KFeF3 (perovskite) | measured | magnetic order antiferromagnetic
Zn0.85Co0.15O (P63mc, film, wurtzite, poorly reproducible) | measured | magnetic order ferromagnetic
YbNi3Al9 (R32, ErNi3Al9 type) | measured | magnetic order antiferromagnetic
NiFe2O4 (trevorite) | measured | magnetic order ferrimagnetic
EuSr5C60 | measured | magnetic order ferromagnetic
Tb(Co0.4Ni0.6)2B2C (collinear, q = (1/2,0,1/2)) | measured | magnetic order antiferromagnetic
KFe4Sb12 (filled skutterudite, weak itinerant) | measured | magnetic order ferromagnetic
GdZn2 (Imma, KHg2 type, metamagnetic) | measured | magnetic order antiferromagnetic